Measured properties

Experiment gives RuO2 (P42/mnm, rutile, bulk-coordinated Ru component, for Ru) a core-level binding energy of 280.76 eV.
Experiment gives Hf (4f7/2, for Hf) a core-level binding energy of 14.31 eV.
Experiment gives ZnO (Zn 3s, C 1s reference 285 eV, for Zn) a core-level binding energy of 139.6 eV.
Experiment gives Pd (3p1/2, approximate, relative to Fermi level, for Pd) a core-level binding energy of 561 eV.
Experiment gives U (5d3/2, for U) a core-level binding energy of 105 eV.
Experiments find that Ce (5p3/2, for Ce) has a core-level binding energy of 17 eV.
Experiment gives Sm2O3 (4f, ionization energy from vacuum level, main peak, for Sm) a core-level binding energy of 13.7 eV.
Experiments find that Sr2RuO4 (3d3/2, bulk component, for Sr, 20 K) has a core-level binding energy of 134 eV.
Experiments find that CuCN (2p3/2 main peak, for Cu) has a core-level binding energy of 934.1 eV.
Experiment gives C59N (dimer (C59N)2 heterofullerene, 1s, for C) a core-level binding energy of 285.2 eV.
Experiments find that Pr (4d, doublet unresolved, for Pr) has a core-level binding energy of 115.1 eV.
Experiment gives KI (4p, relative to conduction band bottom, for I) a core-level binding energy of 125.3 eV.